PdSb2 has no gap: it is a metal.

For NaSb3F10, $E_g$ = 5.0 eV.